Reported measurements

compound	hole mass (experimental) [m_e]
ZnSe (zincblende)	0.75
Ge (Fd-3m, diamond, density-of-states, 300 K)	0.31
GaSb (single effective mass)	0.5
CdTe (F-43m, sphalerite, light holes)	0.1
Ge (average over crystal directions, 300 K)	0.37
Ge (magnetic field along [001], unirradiated, heavy holes, 4.2 K)	0.28
Hg0.9Cd0.1Te (9.6e+18 carriers per cm³, p-type, heavy holes)	0.41
Ga0.47In0.53As (heavy holes)	0.5
InP (zincblende, heavy holes, 300 K)	0.6
Ge (averaged effective mass from free-carrier dispersion, error 0.13)	0.3
PbTe (lightly doped, 300 K)	0.29
InSb (F-43m, zincblende, heavy holes)	0.39
InSb (F-43m, zincblende, light holes)	0.02
Ge (split-off, 298 K)	0.08
InP (single effective mass)	0.4
Ge (Fd-3m, diamond, along [111], light holes)	0.04